Values from experiment

composition	volume thermal expansion coefficient (measured) [10⁻⁶/K]
Sn (I41/amd, β (white tin, tetragonal), 273 K)	60
PbZrO3 (cubic perovskite, 1000 K)	32
TiO2 (P42/mnm, rutile, 273 to 373 K)	23
Pt (273 to 373 K)	27
KI (89 to 194 K)	116
CaCO3 (R-3c, calcite, 600 K)	28
Ca3Mg(SiO4)2 (merwinite, 673 K)	38
CaCO3 (R-3c, calcite (Iceland spar), 323 to 333 K)	14